## CrB (orthorhombic (ξ))
Measured results
density: 6.1 g/cm³

## C (polycrystal, graphite, pyrolytic graphite, as deposited below 2500 C)
Measured results
density: 2.2 g/cm³

## BN (F-43m, zincblende)
Measured results
density: 3.5 g/cm³

## GaSb (cubic)
Measured results
density: 5.6 g/cm³

## Zn (hexagonal)
Measured results
density: 7.1 g/cm³

## V2S5 (specific gravity)
Measured results
density: 3 g/cm³

## Tl (initial density of shock-test samples)
Measured results
density: 12 g/cm³

## TiAl (γ, tetragonal)
Measured results
density: 3.8 g/cm³